Values from experiment

According to lab measurements, Si (for Au) has a defect level above the valence band of 0.58 eV.

In the laboratory, GaN (acceptor, shallowest of four Zn-related levels, for Zn) shows a defect level above the valence band of 0.34 eV.

According to lab measurements, GaP (donor, for S, 4.2 K) has a defect level above the valence band of 2.2437 eV.

In the laboratory, Ge (substitutional, donor +/0, apparent activation energy, for Cr) shows a defect level above the valence band of 0.015 eV.

In the laboratory, Ge (for Ag) shows a defect level above the valence band of 0.14 eV.

According to lab measurements, GaN (acceptor, shallowest of four Zn levels, for Zn) has a defect level above the valence band of 0.34 eV.

According to lab measurements, InP (hole trap, for Zn) has a defect level above the valence band of 0.64 eV.

According to lab measurements, ZnSe (acceptor, neutral vacancy, for Zn vacancy) has a defect level above the valence band of 0.28 eV.

According to lab measurements, CdTe (acceptor, Cr2+ to Cr1+, optical (not thermal) ionization energy, for Cr) has a defect level above the valence band of 1.5 eV.

In the laboratory, GaAs (double donor, D++/D+ transition, As on Ga site, plastically deformed p-type, for As antisite) shows a defect level above the valence band of 0.52 eV.

According to lab measurements, Ge (for Ga) has a defect level above the valence band of 0.011 eV.

In the laboratory, Si (single acceptor, for Zn, 298 K) shows a defect level above the valence band of 0.31 eV.

In the laboratory, CuGaS2 (chalcopyrite, acceptor, for Cu vacancy, 5 K) shows a defect level above the valence band of 0.15 eV.

According to lab measurements, C (diamond, substitutional Ni, 0/- transition (acceptor), for Ni) has a defect level above the valence band of 3 eV.

In the laboratory, GaSb (acceptor, for Li, 300 K) shows a defect level above the valence band of 0.1 eV.

According to lab measurements, Si (quenched, float zone, for Au) has a defect level above the valence band of 0.35 eV.

In the laboratory, Si (acceptor, substitutional, for Pt) shows a defect level above the valence band of 0.92 eV.

According to lab measurements, Ge (acceptor, 0/- transition, substitutional, for Ag) has a defect level above the valence band of 0.116 eV.

According to lab measurements, Si (acceptor, substitutional, for In) has a defect level above the valence band of 0.16 eV.

According to lab measurements, SiC (R3m, 15R, acceptor, for Al) has a defect level above the valence band of 0.236 eV.

In the laboratory, Ge (acceptor, for Cu) shows a defect level above the valence band of 0.53 eV.

In the laboratory, GaAs (acceptor, Cu-related centre, site and charge transition disputed, for Cu) shows a defect level above the valence band of 0.156 eV.

According to lab measurements, Si (double donor, +/++, interstitial, for Mn) has a defect level above the valence band of 0.25 eV.

In the laboratory, InP (for Mn) shows a defect level above the valence band of 0.27 eV.